Experimental results

Task: give the experimental result for Sr2MnGaO5.025 (powder, brownmillerite-type).
Answer: unit cell a = 5.39 Å, b = 16.19 Å, c = 5.53 Å

Q: What unit cell has been measured for FeS2 (Pa-3, pyrite)?
A: a = 5.38 Å.

Task: give the experimental result for Rb2MnO4.
Answer: unit cell a = 8 Å, b = 10.67 Å, c = 6.04 Å

Task: give the experimental result for CaMoO4 (I41/a, H0_4).
Answer: unit cell a = 5.24 Å, c = 11.46 Å